Laboratory data

[lab-measured] ThO2 (face-centered cubic, 298 K): standard entropy = 15.59 cal/(mol K)
[lab-measured] Si (cubic): standard entropy = 4.5 cal/(mol K)
[lab-measured] PuF6 (298 K): standard entropy = 53.2 cal/(mol K)
[lab-measured] MnS (green, 298 K): standard entropy = 19.2 cal/(mol K)
[lab-measured] Cu2Te (Z, 298 K): standard entropy = 32.2 cal/(mol K)
[lab-measured] PbSeO4 (298 K): standard entropy = 37 cal/(mol K)
[lab-measured] PdS2 (298 K): standard entropy = 19 cal/(mol K)
[lab-measured] Ga2Te3 (298 K): standard entropy = 53.2 cal/(mol K)
[lab-measured] Am (298 K): standard entropy = 13.2 cal/(mol K)
[lab-measured] B10H14 (298 K): standard entropy = 42.48 cal/(mol K)
[lab-measured] TiO2 (P42/mnm, rutile, 298 K): standard entropy = 12.01 cal/(mol K)
[lab-measured] Sn (α (grey tin)): standard entropy = 10.55 cal/(mol K)
[lab-measured] CsBrO3 (298 K): standard entropy = 39.1 cal/(mol K)
[lab-measured] Fe0.95O (wustite, 298 K): standard entropy = 12.9 cal/(mol K)
[lab-measured] KMg3AlSi3O10F2 (fluorphlogopite, 298 K): standard entropy = 75.9 cal/(mol K)
[lab-measured] CeS2: standard entropy = 18.8 cal/(mol K)
[lab-measured] SiO2 (α-cristobalite, 298.15 K): standard entropy = 10.38 cal/(mol K)
[lab-measured] Be3N2 (α, 298 K): standard entropy = 8.2 cal/(mol K)
[lab-measured] Cs2Cr2O7 (298 K): standard entropy = 78.89 cal/(mol K)
[lab-measured] NiF2 (298 K): standard entropy = 17.59 cal/(mol K)
[lab-measured] UO2 (298 K): standard entropy = 18.63 cal/(mol K)
[lab-measured] UB2 (298 K): standard entropy = 13.17 cal/(mol K)
[lab-measured] FeSi (298 K): standard entropy = 11 cal/(mol K)
[lab-measured] PbO (Pbcm, massicot (yellow), 298.15 K): standard entropy = 16.1 cal/(mol K)